{"formula": "Si5Cl12", "source": "lab-measured", "melting point [°C]": -80}
{"formula": "Ba", "source": "lab-measured", "melting point [°C]": 726}
{"formula": "Rb4Pb(PSe4)2 (orthorhombic)", "source": "lab-measured", "melting point [°C]": 615}
{"formula": "Bi2Te3 (tellurobismuthite)", "source": "lab-measured", "melting point [°C]": 584.5}
{"formula": "K2Be2(SO4)3", "source": "lab-measured", "melting point [°C]": 910}
{"formula": "Nb (rounded to nearest 10 C)", "source": "lab-measured", "melting point [°C]": 2470}
{"formula": "Mo2Os (σ, incongruent, peritectic)", "source": "lab-measured", "melting point [°C]": 2430}
{"formula": "B (uncertainty ±100 C)", "source": "lab-measured", "melting point [°C]": 2100}
{"formula": "GaP (F-43m, zincblende, under dissociation pressure of about 3.5 MPa)", "source": "lab-measured", "melting point [°C]": 1477}
{"formula": "WO3 (possibly slightly oxygen-deficient)", "source": "lab-measured", "melting point [°C]": 1472}
{"formula": "Sc", "source": "lab-measured", "melting point [°C]": 1530}
{"formula": "LiBH4 (approximate)", "source": "lab-measured", "melting point [°C]": 280}
{"formula": "Zn(NO3)2(H2O)6 (incongruent (peritectic))", "source": "lab-measured", "melting point [°C]": 36}
{"formula": "CuMg2", "source": "lab-measured", "melting point [°C]": 566}
{"formula": "CaB6 (Pm-3m, CaB6 type)", "source": "lab-measured", "melting point [°C]": 2230}
{"formula": "Dy2O3", "source": "lab-measured", "melting point [°C]": 2341}